Values from experiment

| formula | unit cell, experimental |
|---|---|
| Bi2Te3 (rhombohedral, 298 K) | a = 4.383 Å, c = 30.487 Å |
| CaCuGe2O6 (distorted pyroxene) | a = 10.198 Å, b = 9.209 Å, c = 5.213 Å |